Reported measurements

Q: What Young's modulus has been measured for Si3N4 (ceramic, hot isostatically pressed, 99.8% dense)?
A: 312 GPa.

Q: What Young's modulus has been measured for Si (n-type, 0.117 ohm m, along [100])?
A: 123 GPa.

Q: What Young's modulus has been measured for Si ((100) face)?
A: 164 GPa.

Q: What Young's modulus has been measured for Be (fibre or wire, along its axis)?
A: 303 GPa.